Measured properties

(Al0.14Ga0.86)2O3 (β, with CuI) by measurement -> size of the valence band offset 0.05 eV
SiO2 (amorphous, film, with Si3N4) by measurement -> size of the valence band offset 2.8 eV
GaN (film, with Cu2O) by measurement -> size of the valence band offset 2.5 eV
InN (MgO(111) on InN, with MgO) by measurement -> size of the valence band offset 1.6 eV